Laboratory data

Sn4P3 (hR7, mean Sn-P distance, for Sn-P) by measurement -> bond length 2.78 Å
CdI2 (P-3m1, CdI2 type, for Cd-I) by measurement -> bond length 2.99 Å